Values from experiment

As measured, CsHgCl3 (deformed perovskite, two nearest Cl neighbours, for Hg-Cl) is found to have a bond length of 2.29 Å.

As measured, Er2Si2O7 (P21/c, shortest of the Er-O distances, for Er-O) is found to have a bond length of 2.229 Å.

As measured, Mo2S3 (metal-metal chains in half-occupied metal layers, for Mo-Mo) is found to have a bond length of 2.87 Å.

Cr(NH3)6CuBr5 (for Cr-N) was studied experimentally, and its bond length equals 2.0592 Å.

BeS (tetrahedrally coordinated structure, for Be-S) was studied experimentally, and its bond length equals 2.1 Å.

As measured, Zn(HSO4)2(H2SO4)2 (mean S-O (not S-OH) in H2SO4 groups, for S-O) is found to have a bond length of 1.431 Å.

NaAlSiO4 (zeolite A, mean over the SiO4 tetrahedron, for Si-O) was studied experimentally, and its bond length equals 1.597 Å.

As measured, Al2SiO5 (kyanite, mean of six, octahedral Al(4) site, for Al-O) is found to have a bond length of 1.897 Å.

CaZrO3 (Pnma, GdFeO3-type perovskite, mean over the BO6 octahedron, for Zr-O) was studied experimentally, and its bond length equals 2.096 Å.

Mg2SiO4 (Fd-3m, spinel, octahedral site, for Mg-O) was studied experimentally, and its bond length equals 2.07 Å.

Tb3Fe5O12 (Ia-3d, garnet, longer of two R-O distances, for Tb-O, 673 K) was studied experimentally, and its bond length equals 2.464 Å.

EuNi2Si2 (I4/mmm, ThCr2Si2 type, for Si-Si) was studied experimentally, and its bond length equals 2.409 Å.

CdCO3 (R-3c, otavite, six equal cation-anion distances, for Cd-O) was studied experimentally, and its bond length equals 2.288 Å.

CdSe (F-43m, zincblende, derived from measured lattice constant, for Cd-Se) was studied experimentally, and its bond length equals 2.631 Å.

As measured, ZnF2(Pb5(CrO4)3SiO4)2 (P-1, hemihedrite, Cr(3)-O(11), for Cr-O) is found to have a bond length of 1.7 Å.

As measured, NiAs2 (h, for As-As, 298 K) is found to have a bond length of 2.464 Å.